composition	melting point (experimental) [°C]
Y (Im-3m, bcc)	1520
P (yellow (white) phosphorus)	44
Ba2GeO4	1840
PbBi2Se4 (incongruent)	725
Li	179
Tl4SnSe4 (congruent)	435
Al (freezing point)	660
UB2	2370